Experimental results

compound & method & activation energy of diffusion [eV] \\
\hline
Si (neutral-defect contribution to intrinsic diffusivity, for Ga) & experiment & 3.39 \\
CdTe (Cd saturation, for In, 773 to 1073 K) & experiment & 1.82 \\
V2O5 (film, chemical diffusion coefficient, 200 nm film, mean of parabolic and logarithmic fits, for O) & experiment & 0.224 \\
GaAs (self-diffusion, more recent data, for Ga) & experiment & 4 \\